## CoSbS (P213, ullmannite type, high-pressure modification, 298 K)
Lab-measured results
density: 7.08 g/cm³

## ZrSi2
Lab-measured results
density: 4.71 g/cm³

## CH0.61 (amorphous, film, a-C:H, C2H2 DC plasma, H/C 0.61)
Lab-measured results
density: 1.27 g/cm³

## Mn2B (tetragonal, theoretical density)
Lab-measured results
density: 7.18 g/cm³

## Fe (initial density of shock-compression sample)
Lab-measured results
density: 7.85 g/cm³

## Dy (given as specific gravity, 293 K)
Lab-measured results
density: 8.551 g/cm³

## Li2ZrCl6 (298 K)
Lab-measured results
density: 2.5 g/cm³

## CaAl2Si2O8(H2O)4 (gismondine, approximate value)
Lab-measured results
density: 2.2 g/cm³

## NaCl (293 K)
Lab-measured results
density: 2.2 g/cm³

## Be(OH)2 (P212121, behoite (β), synthetic)
Lab-measured results
density: 1.924 g/cm³

## LiEr(MoO4)2(H2O)2 (powder, 298 K)
Lab-measured results
density: 4.12 g/cm³

## SiO2 (tridymite)
Lab-measured results
density: 2.2 g/cm³

## UO2 (given as specific gravity)
Lab-measured results
density: 10.9 g/cm³

## Sb2O3 (Fd-3m, senarmontite)
Lab-measured results
density: 5.583 g/cm³

## KMg(SO4)Cl(H2O)3 (kainite, specific gravity)
Lab-measured results
density: 2.15 g/cm³

## Na2S (given as specific gravity)
Lab-measured results
density: 1.856 g/cm³